Reported measurements

- K2Pb2O3 (I213, cubic): density (measured) 6 g/cm³
- Ba7Ga4As9 (orthorhombic, calculated from X-ray cell): density (measured) 5.4 g/cm³
- Cu3(IO3)6(H2O)2 (P-1, bellingerite, calculated from X-ray cell): density (measured) 4.9 g/cm³
- SiO2 (amorphous, fused silica, Corning 7980, 293 K): density (measured) 2.2 g/cm³
- Hf2Be21: density (measured) 4.2 g/cm³
- Mn3Pr2(NO3)12(H2O)24 (R-3, 273 K): density (measured) 2.1 g/cm³
- Tl4SnTe3 (tetragonal, calculated from lattice parameters): density (measured) 8.7 g/cm³
- CrPO4(H2O)4: density (measured) 2.1 g/cm³